By experiment, one obtains for Ti (along c, 298 to 973 K) a linear thermal expansion coefficient of 11 10⁻⁶/K. Measurements on BeAl2O4 (alexandrite, Cr-doped (alexandrite), along b, 300 K) yield a linear thermal expansion coefficient of 6 10⁻⁶/K. By experiment, one obtains for Mg (293 to 473 K) a linear thermal expansion coefficient of 27 10⁻⁶/K. Measurements on Ga2O3 (R-3c, film, α (corundum), epitaxial on sapphire, not freestanding, heated from room temperature, along c) yield a linear thermal expansion coefficient of 11 10⁻⁶/K. Measurements on C (P63/mmc, graphite, temperature approximate, sign change, in the basal plane, 673 K) yield a linear thermal expansion coefficient of 0 10⁻⁶/K. Measurements on NH4H2PO4 (KDP type, mean over the temperature range investigated, in the basal plane) yield a linear thermal expansion coefficient of 39 10⁻⁶/K. By experiment, one obtains for Bi (direction of greatest expansion) a linear thermal expansion coefficient of 15 10⁻⁶/K. By experiment, one obtains for Cr23C6 a linear thermal expansion coefficient of 10 10⁻⁶/K. Measurements on As2Se3 (amorphous, 293 K) yield a linear thermal expansion coefficient of 22 10⁻⁶/K. Measurements on CdTe (cubic) yield a linear thermal expansion coefficient of 4.5 10⁻⁶/K. Measurements on Al2O3 (ceramic, 99.5% pure, 3.89 g/cm3, 298 to 1073 K) yield a linear thermal expansion coefficient of 8 10⁻⁶/K. Measurements on Pu2C3 (cubic) yield a linear thermal expansion coefficient of 15 10⁻⁶/K.